## FeS (P4/nmm, mackinawite, natural mineral, minor Ni)
Lab-measured results
density: 4.3 g/cm³

## CuCl2(H2O)2
Lab-measured results
density: 2.5 g/cm³

## CdSO4 (288 K)
Lab-measured results
density: 4.7 g/cm³

## ZrB2 (theoretical density)
Lab-measured results
density: 6.1 g/cm³

## TaBe2 (given as specific gravity)
Lab-measured results
density: 8.9 g/cm³

## MgFe2O4
Lab-measured results
density: 4.5 g/cm³

## Zn3(PO4)2(H2O)4 (α)
Lab-measured results
density: 3 g/cm³

## MgO(Al2O3)3.5 (Fd-3m, spinel)
Lab-measured results
density: 3.6 g/cm³

## Pt (commercially pure, 298 K)
Lab-measured results
density: 21 g/cm³

## Cu6Sn5 (η)
Lab-measured results
density: 8.3 g/cm³

## (NH4)2PtCl6
Lab-measured results
density: 3.1 g/cm³

## Sr(Cr0.5Nb0.5)O3 (perovskite-type)
Lab-measured results
density: 5.6 g/cm³

## Mo2C (X-ray (theoretical) density)
Lab-measured results
density: 9.2 g/cm³

## PuOBr (P4/nmm, tetragonal, PbFCl type)
Lab-measured results
density: 9.1 g/cm³

## Rb2CdP2Se6 (monoclinic, calculated from X-ray cell)
Lab-measured results
density: 4.2 g/cm³

## TaC (Fm-3m, B1 (rock-salt), calculated from lattice constant)
Lab-measured results
density: 14 g/cm³

## Pb2Cu(AsO4)(SO4)(OH) (P21/m, arsentsumebite, calculated from X-ray cell)
Lab-measured results
density: 6.4 g/cm³

## TiAl (γ, tetragonal)
Lab-measured results
density: 3.9 g/cm³

## RbCl (259 K)
Lab-measured results
density: 2.8 g/cm³

## Zr(OH)4 (amorphous, relative density)
Lab-measured results
density: 3.2 g/cm³

## ReO2 (distorted rutile)
Lab-measured results
density: 11 g/cm³

## Mg (typical commercial-purity value)
Lab-measured results
density: 1.7 g/cm³

## AlCl3(H2O)6
Lab-measured results
density: 1.7 g/cm³

## FeB2P2O7(OH)5 (monoclinic, calculated from X-ray cell)
Lab-measured results
density: 2.8 g/cm³